Experimental results

- AgGaGe4Se10 (orthorhombic): unit cell (lab-measured) a = 12.36 Å
- LiOH (P4/nmm, red PbO type): unit cell (lab-measured) a = 3.546 Å, c = 4.334 Å